According to lab measurements, Y3Fe4.8Ga0.2O12 (garnet, along [100], 300 K) has a saturation magnetostriction of -1.1 10⁻⁶. According to lab measurements, Gd3Fe5O12 (along [100], 298 K) has a saturation magnetostriction of 0 10⁻⁶. According to lab measurements, Ni0.802Fe0.168W0.031 (W-Permalloy, converted from wt.%, along [111]) has a saturation magnetostriction of 0.63 10⁻⁶. In the laboratory, Ni78.8Co0.3Mn19.7 (polycrystal, quenched, disordered, 90 K) shows a saturation magnetostriction of 0 10⁻⁶.